Values from experiment

In the laboratory, AlN (P63mc, wurtzite, 300 K) shows an elastic constant C44 of 120 GPa.
In the laboratory, KC8 (stage-1 graphite intercalation compound, 295 K) shows an elastic constant C44 of 2.8 GPa.